{"formula": "Ba0.85Ir4As12 (Im-3, filled skutterudite)", "source": "measured", "superconducting temperature [K]": 4.8}
{"formula": "V (bulk)", "source": "measured", "superconducting temperature [K]": 5.4}
{"formula": "HgMg3 (hP8 (Na3As))", "source": "measured", "superconducting temperature [K]": 0.17}
{"formula": "B4LuRu4 (B4LuRu4 type (tI72))", "source": "measured", "superconducting temperature [K]": 2}
{"formula": "Ta3Be2 (tetragonal)", "source": "measured", "superconducting temperature [K]": 1}
{"formula": "Nd1.85Th0.15CuO4 (I4/mmm, T', onset, slightly oxygen deficient (O4-y))", "source": "measured", "superconducting temperature [K]": 19}
{"formula": "MgB2", "source": "measured", "superconducting temperature [K]": 37}
{"formula": "Ir", "source": "measured", "superconducting temperature [K]": 0.11}